PtZr is a metal (E_g = 0 eV). ZrI2 (E_g = 0.1 eV) is a narrow-gap material.